Bandgap
- tetraboron carbide: 2.09 eV
- boron oxide (B2O3): 9.0 eV
- CeIr3B2: 0 eV
- Ru7B3: 0 eV
- LBO: 7.78 eV
- B2LaRh3: 0 eV